Experiment gives Mn5Ga7 (for Mn, 688 to 893 K) an effective paramagnetic moment of 4 μB.
Experiment gives Sm2S3 (α, for Sm, 298 K) an effective paramagnetic moment of 1.6 μB.
Experiment gives ReCl5 (from chi*T at the stated temperature, no Weiss correction, for Re, 207 K) an effective paramagnetic moment of 1.7 μB.
Experiment gives VBr3 (for V, 195 K) an effective paramagnetic moment of 2.6 μB.
Experiment gives MnSe (α, for Mn) an effective paramagnetic moment of 5.7 μB.
Experiments find that CeZn11 (I41/amd, BaCd11 type, for Ce) has an effective paramagnetic moment of 2.5 μB.
Experiment gives FeB (Pnma, B27, for Fe) an effective paramagnetic moment of 1.8 μB.
Experiments find that CePt4Ge12 (filled skutterudite, Curie-Weiss fit above 200 K, for Ce) has an effective paramagnetic moment of 2.6 μB.